[experimental] Ti2AlC0.69 (polycrystal, grain size about 6 um, 298 K): Vickers hardness = 5.8 GPa
[experimental] Mg2Si: Vickers hardness = 5.6 GPa
[experimental] (ZrO2)0.97(Y2O3)0.03 (ceramic, tetragonal, grain size 0.19 um): Vickers hardness = 12.62 GPa
[experimental] Zr0.949Y0.051O1.974 (ceramic, tetragonal, 4.7 wt% yttria, 99% dense, 1 kg load, 15 s, 1273 K): Vickers hardness = 3 GPa